Laboratory data

| formula | diffusion prefactor D0 [cm²/s], measured |
|---|---|
| Ag0.9584Cu0.0416 (polycrystal, for Ag, 973 to 1163 K) | 1.84 |
| SiO2 (amorphous, commercial silica glass, for Na, 523 to 846 K) | 0.398 |
| Ti3Al (α2, 25-35 at.% Al, derived via Darken-Manning equation, not tracer, for Al) | 2320 |
| KAlSi3O8 (microcline, for K, 873 to 1073 K) | 133.8 |
| V (Im-3m, bcc, lattice self-diffusion, for V) | 0.014 |
| Si (enhanced effective diffusion, high P concentration, 37.5 wt% P2O5 spin-on source, for P, 1273 to 1473 K) | 78 |
| Cu (for Ni, 1128 to 1328 K) | 1.93 |
| Si (intrinsic diffusivity, dilute doping, for P) | 3.85 |
| KAlSi3O8 (orthoclase, for K) | 16.1 |
| Fe2O3 (hematite, self-diffusion, for O, 1173 to 1523 K) | 2.04 |
| Fe (for Be, 1373 to 1623 K) | 0.1 |
| AuZn (β', ordered, for Zn, 701 to 923 K) | 1.93 |
| Nb (for Nb, 1151 to 2668 K) | 1.1 |
| Nb (for Al, 1700 to 2000 K) | 450 |
| Ti (dilute, for Nb, 1673 to 1923 K) | 0.78 |
| Nb (Im-3m, bcc, for O) | 0.00731 |